Values from experiment

ZnO (powder, Kubelka-Munk analysis, UV-vis diffuse reflectance, 298 K) was studied experimentally, and its optical gap equals 3.27 eV.
As measured, CdO (polycrystal, indirect, degenerate n-type, annealed at 800 C, Burstein-shifted, photocurrent spectroscopy) is found to have an optical gap of 1.06 eV.
Si3N4 (amorphous, film, LPCVD, 4-8 at% H) was studied experimentally, and its optical gap equals 5.0 eV.
Si (amorphous, film, Tauc gap, RF-sputtered at high Ar pressure, Tauc plot) was studied experimentally, and its optical gap equals 1.38 eV.
As measured, InP (optical, 300 K) is found to have an optical gap of 1.26 eV.
CdO (film, 2 M% Mn-doped, SILAR-grown) was studied experimentally, and its optical gap equals 2.39 eV.
Li2GeO3 (approximate value, photoluminescence) was studied experimentally, and its optical gap equals 6.0 eV.
As measured, CsHgYSe3 ((001) face, orthorhombic) is found to have an optical gap of 2.54 eV.
As measured, CdSe (film, polycrystalline film, optical measurements) is found to have an optical gap of 1.75 eV.
ZnO (P63mc, film, wurtzite, doped with 3% Ni, annealed at 500 C, UV-Vis transmittance) was studied experimentally, and its optical gap equals 3.03 eV.
As measured, ZrO2 (film, tetragonal, indirect, 5 nm layers in Al2O3 nanolaminate, Al2O3 absorption subtracted, optical transmission and reflection) is found to have an optical gap of 5.22 eV.
As measured, SiC (F-43m, 3C, exciton energy gap, 300 K) is found to have an optical gap of 2.36 eV.